Reported measurements

## CdSe (Se-saturated crystals, for Se, 973 to 1273 K)
Measured results
diffusion prefactor D0: 0.0026 cm²/s

## Au (for Sb)
Measured results
diffusion prefactor D0: 0.0114 cm²/s

## Al0.415Zn0.585 (polycrystal, for Zn, 528 to 611 K)
Measured results
diffusion prefactor D0: 0.036 cm²/s

## Si (intrinsic, neutral-vacancy component, for As)
Measured results
diffusion prefactor D0: 0.38 cm²/s

## Co (polycrystal, fcc, for Co, 1465 to 1570 K)
Measured results
diffusion prefactor D0: 0.17 cm²/s

## CdTe (for In, 923 to 1273 K)
Measured results
diffusion prefactor D0: 0.08 cm²/s

## Fe (Im-3m, α, δ, paramagnetic state, for Ni, 1083 to 1173 K)
Measured results
diffusion prefactor D0: 1.3 cm²/s

## Cu (for Fe, 993 to 1348 K)
Measured results
diffusion prefactor D0: 1.4 cm²/s

## TiFe (α, dilute deuterium limit, for D, 400 to 670 K)
Measured results
diffusion prefactor D0: 0.00082 cm²/s

## Zn (for Hg, in the basal plane, 533 to 686 K)
Measured results
diffusion prefactor D0: 0.073 cm²/s

## BaF2 (Fm-3m, fluorite type, for F, 623 to 1213 K)
Measured results
diffusion prefactor D0: 3.1 cm²/s

## Fe (α, paramagnetic state, magnetic term alpha=0.074, for Mo, 833 to 1163 K)
Measured results
diffusion prefactor D0: 150 cm²/s